Measured properties

Fe (for Fe, 4.2 K) by measurement -> hyperfine field 33.8 T
FeSn2 (for Sn, 300 K) by measurement -> hyperfine field 2.6 T
Eu3Fe5O12 (Ia-3d, garnet, Eu site, for Eu, 81 K) by measurement -> hyperfine field 57 T
Y3Fe5O12 (Ia-3d, garnet, d site, for Fe, 85 K) by measurement -> hyperfine field 46 T
Na3Fe5O9 (C2/c, average over three Fe3+ sites, for Fe) by measurement -> hyperfine field 51 T
Fe2O3 (R-3c, powder, hematite, hematite component in NaOH-treated coal coke, sample L02, for Fe, 298 K) by measurement -> hyperfine field 51.349 T
Fe2O3 (γ, unresolved tetrahedral and octahedral sites, well crystallized, for Fe, 298 K) by measurement -> hyperfine field 49.9 T
TbCo2Fe2B (6i2 site, for Fe, 85 K) by measurement -> hyperfine field 18.86 T
GaV4S8 (powder, moment perpendicular to local trigonal axis, for V, 1.4 K) by measurement -> hyperfine field 2.6 T
GdRh2 (for Gd) by measurement -> hyperfine field 10 T
FeRh (bcc-FeRh, bulk site of antiferromagnetic ribbon, initial state, for Fe) by measurement -> hyperfine field 25.3 T
SrFe12O19 (4f2 site, for Fe, 298 K) by measurement -> hyperfine field 51.9 T